By experiment, one obtains for Al2O3 (at 1 kHz, 298 K) a static permittivity of 9.87.
Measurements on Si3N4 (298 K) yield a static permittivity of 7.2.
Measurements on Ba8Ta6Ni0.25Zn0.75O24 (ceramic, microwave frequency) yield a static permittivity of 27.7.
Measurements on Ba4.5(Sm0.33Nd0.67)9Ti18O54 (ceramic, microwave frequency) yield a static permittivity of 86.
By experiment, one obtains for InSb (neither constant stress nor constant strain) a static permittivity of 16.8.
Measurements on Ba3Sr2Ta4O15 (ceramic, at 5.2 GHz) yield a static permittivity of 33.2.
By experiment, one obtains for Ge (near-intrinsic, 300 K) a static permittivity of 16.
By experiment, one obtains for SiO2 (amorphous, fused quartz, microwave substrate) a static permittivity of 3.8.
Measurements on SiO (amorphous, film, approximate, evaporated film) yield a static permittivity of 6.
By experiment, one obtains for SrTiO3 (ceramic, paraelectric phase, at service temperature, approximate) a static permittivity of 250.
By experiment, one obtains for SiO2 (amorphous, film, thermally grown) a static permittivity of 4.
By experiment, one obtains for CsH3(SeO3)2 (triclinic, along b, 298 K) a static permittivity of 60.
Measurements on BaCO3 yield a static permittivity of 8.5.
Measurements on CdSe (constant stress, at 10 kHz, in the basal plane, 298 K) yield a static permittivity of 9.7.
By experiment, one obtains for NaNO2 (orthorhombic, eps33, constant strain, along Z) a static permittivity of 4.18.
Measurements on SiO2 (α-quartz, extrapolated to zero frequency, along c) yield a static permittivity of 4.635.